- Te (polycrystal, trigonal, extrapolated to infinite wavelength): refractive index (measured) 4.8
- Si3N4 (amorphous, film, at 633 nm, nominally stoichiometric): refractive index (measured) 2